Measured properties

## K1.75Pt(CN)4(H2O)1.5 (P-1, zigzag Pt chain, for Pt-Pt)
Experimental results
bond length: 2.96 Å

## Na(NH3)2.2C16.5 (stage-1 graphite intercalation compound, for C-C)
Experimental results
bond length: 1.4302 Å

## CuO (C2/c, monoclinic, shorter in-plane bond, for Cu-O)
Experimental results
bond length: 1.95 Å

## LaFe0.95Zn0.05O3 (Pnma, powder, orthorhombic perovskite, Pbnm, Fe/Zn-O2 bond, mixed site, for Fe-O)
Experimental results
bond length: 2.014 Å

## LiCo6Ge6 (P6/mmm, for Co-Co)
Experimental results
bond length: 2.52 Å

## ThNi (Pnma, ThNi type, for Ni-Ni)
Experimental results
bond length: 2.69 Å

## MgS (Fm-3m, rock-salt, for Mg-S)
Experimental results
bond length: 2.59 Å

## Ca2P2O7 (P21/c, α, mean over second eight-coordinated metal site, for Ca-O, 298 K)
Experimental results
bond length: 2.54 Å

## Ti11Sb8 (shorter distance in alternating linear chain, about 13% Ti on Sb sites, for Sb-Sb)
Experimental results
bond length: 2.76 Å

## BaCu2P4 (Fddd, for Ba-P)
Experimental results
bond length: 3.22 Å

## Tl (P63/mmc, hcp, for Tl-Tl)
Experimental results
bond length: 3.41 Å

## S(SCN)2 (for C-S)
Experimental results
bond length: 1.69 Å

## Ni(UO2)2(V2O8)(H2O)4 (shortest bond, in uranyl group, for U-O)
Experimental results
bond length: 1.79 Å

## CaAlBO4 (Ccc2, mean distance in coordination polyhedron, for B-O)
Experimental results
bond length: 1.38 Å

## In2S3 (α, octahedral In site, for In-S)
Experimental results
bond length: 2.68 Å

## NbI4 (Cmc21, α, within Nb pairs along chain, for Nb-Nb)
Experimental results
bond length: 3.31 Å

## TiN (Fm-3m, rock-salt, for Ti-N)
Experimental results
bond length: 2.11 Å

## NaNiO2 (C2/m, monoclinic, for Ni-O)
Experimental results
bond length: 1.95 Å

## Tl4UO2(CO3)3 (C2/c, shortest U-O bond, for U-O)
Experimental results
bond length: 1.8 Å

## Al8FeMg3Si6 (hP18, Al(2) site, for Al-Fe)
Experimental results
bond length: 2.67 Å

## ZnF2(Pb5(CrO4)3SiO4)2 (P-1, hemihedrite, Si-O(13), for Si-O)
Experimental results
bond length: 1.63 Å

## Mn (for Mn-Mn, 1368 K)
Experimental results
bond length: 2.731 Å

## IrHo3I3 (P21/m, shortest, for Ho-Ir, 293 K)
Experimental results
bond length: 2.759 Å

## W (bcc, for W-W, 298 K)
Experimental results
bond length: 2.741 Å